Values from experiment

Fe (α, bulk coarse-grained reference value) | measured | Debye temperature 467 K
Kr (Fm-3m, fcc) | measured | Debye temperature 72 K
Sn (mostly from low-temperature calorimetry) | measured | Debye temperature 200 K
CdTe (F-43m, sphalerite) | measured | Debye temperature 160 K
Nb3Ir (A15) | measured | Debye temperature 377 K
NbC0.98 (Fm-3m, B1 (NaCl type), calorimetric) | measured | Debye temperature 604 K
CsBr | measured | Debye temperature 125 K
U (298 K) | measured | Debye temperature 300 K
C (Fd-3m, diamond, fitted where Cv is about half the Dulong-Petit value, calorimetric) | measured | Debye temperature 1860 K
LaB6 (elastic, 298 K) | measured | Debye temperature 404 K
Pt (effective bulk value, high-energy LEED limit, diffraction) | measured | Debye temperature 234 K
LaNiCu4 (polycrystal, calorimetric) | measured | Debye temperature 295 K